{"formula": "DyFeO3 (orthoferrite, at 510 GHz, along b, 300 K)", "source": "experimental", "static permittivity": 24}
{"formula": "Si (high resistivity)", "source": "experimental", "static permittivity": 12}
{"formula": "Nd2BaCuO5 (P4/mbm, ceramic, microwave frequency)", "source": "experimental", "static permittivity": 17.6}
{"formula": "Bi3.887Ti2.866W0.146O12 (ceramic, Fe2O3 added, 298 K)", "source": "experimental", "static permittivity": 154.6}
{"formula": "TiO2 (P42/mnm, rutile, along a)", "source": "experimental", "static permittivity": 85}
{"formula": "SnS (along a, 298 K)", "source": "experimental", "static permittivity": 32}
{"formula": "Pb(Mg0.22667Nb0.45333Ti0.32)O3 (film, thin film, at 1 kHz, along [001])", "source": "experimental", "static permittivity": 1300}
{"formula": "CdSe (hexagonal)", "source": "experimental", "static permittivity": 10}
{"formula": "Al2O3 (ceramic, at 1 MHz, 99.8% Al2O3, 4% closed porosity, 293 K)", "source": "experimental", "static permittivity": 10.2}
{"formula": "Ba3La2Ti2Nb2O15 (ceramic, at microwave frequencies)", "source": "experimental", "static permittivity": 49.8}
{"formula": "LiGaO2 (unclamped, along b, 298 K)", "source": "experimental", "static permittivity": 6}
{"formula": "LiF (powder, at 10 GHz, extrapolated from powder-resin mixtures with Lichtenecker's law, density corrected)", "source": "experimental", "static permittivity": 8.9}
{"formula": "Ca0.3Li0.35Sm0.35TiO3 (ceramic, orthorhombic perovskite, microwave frequency)", "source": "experimental", "static permittivity": 114}
{"formula": "Si3N4 (amorphous, film, PECVD, typical value)", "source": "experimental", "static permittivity": 7}
{"formula": "Al2O3 (ceramic, sintered substrate ceramic with minor oxide additives)", "source": "experimental", "static permittivity": 10}
{"formula": "C (diamond, radar frequency)", "source": "experimental", "static permittivity": 5.6}
{"formula": "CuGaS2 (along c)", "source": "experimental", "static permittivity": 10}
{"formula": "SiO (amorphous, film, at 1 to 1000 kHz, film described as porous)", "source": "experimental", "static permittivity": 6}
{"formula": "Li2Mg3TiO6 (ceramic, microwave frequency, optimum sintering, some porosity)", "source": "experimental", "static permittivity": 13.61}
{"formula": "CaTiO3 (100 K)", "source": "experimental", "static permittivity": 330}
{"formula": "ZnO (unclamped, along c, 298 K)", "source": "experimental", "static permittivity": 11}
{"formula": "Ba4La2.8Sm4.6667Bi1.8667Ti18O54 (ceramic, microwave frequency)", "source": "experimental", "static permittivity": 124.5}
{"formula": "BaTiO3 (ceramic, tetragonal, 298 K)", "source": "experimental", "static permittivity": 1675}
{"formula": "BaTiO3 (ceramic, at 10 MHz, 298 K)", "source": "experimental", "static permittivity": 1140}
{"formula": "BaTiO3 (tetragonal, constant stress, poled multidomain, 90° domain size 6 um, along [111], 298 K)", "source": "experimental", "static permittivity": 2679}
{"formula": "KTa0.6Nb0.4O3 (ceramic, relaxor-like, zero bias field, 298 K)", "source": "experimental", "static permittivity": 1700}
{"formula": "Al2O3 (R-3c, ceramic, α, 99.9% pure, 3.99 g/cm3, at 1 MHz, 298 K)", "source": "experimental", "static permittivity": 10.1}
{"formula": "BaTiO3 (ceramic, poled ceramic of density 5.5 g/cm3)", "source": "experimental", "static permittivity": 1200}
{"formula": "AlP (cubic)", "source": "experimental", "static permittivity": 9.8}
{"formula": "Sm2Ba0.15Sr0.85ZnO5 (ceramic, microwave frequency)", "source": "experimental", "static permittivity": 24.4}
{"formula": "Pb(Zn0.3183Nb0.6367Ti0.045)O3 (poled crystal, epsilon33, along c, 298 K)", "source": "experimental", "static permittivity": 5200}
{"formula": "H2O (ice, 273 K)", "source": "experimental", "static permittivity": 91.6}